Values from experiment

## CdTe (high-purity, multiply zone refined bulk, 30 K)
Experimental results
electron mobility: 5.7 m²/(V s)

## Ge (n-type, lowest (L) valleys, 77 K)
Experimental results
electron mobility: 3.9 m²/(V s)

## Si (intrinsic)
Experimental results
electron mobility: 0.16 m²/(V s)

## PtSb2 (298 K)
Experimental results
electron mobility: 0.025 m²/(V s)

## CdS (P63mc, wurtzite, highest value, Hall, 300 K)
Experimental results
electron mobility: 0.04 m²/(V s)

## GaAs (LEC undoped, semi-insulating, 300 K)
Experimental results
electron mobility: 0.408 m²/(V s)

## InAs0.28Sb0.72 (polycrystal, n-type, 473 K)
Experimental results
electron mobility: 2.5 m²/(V s)

## InSb (approximate, 298 K)
Experimental results
electron mobility: 8 m²/(V s)

## PbSe (highest observed, 77 K)
Experimental results
electron mobility: 1.65 m²/(V s)

## InAs (2.5e+16 carriers per cm³, n-type, ohmic (low field), 4.2 K)
Experimental results
electron mobility: 2.5 m²/(V s)

## InP (highest observed, 77 K)
Experimental results
electron mobility: 8 m²/(V s)

## InSb (film, 4e+16 carriers per cm³, n-type, 3 um heteroepitaxial layer on GaAs(100), defective near interface, Hall, 300 K)
Experimental results
electron mobility: 4.5 m²/(V s)

## Cd3As2 (film, evaporated film, annealed at 590 C, Hall)
Experimental results
electron mobility: 0.55 m²/(V s)

## HgTe (F-43m, zincblende, unintentionally doped)
Experimental results
electron mobility: 3.2 m²/(V s)

## InSb (polycrystal, 3.6e+16 carriers per cm³, n-type, undoped, grown from In-rich melt, 300 K)
Experimental results
electron mobility: 5.64 m²/(V s)

## GaAs (9.8e+14 carriers per cm³, n-type, total ionized impurities 1.88e15 cm-3, 77 K)
Experimental results
electron mobility: 6.6 m²/(V s)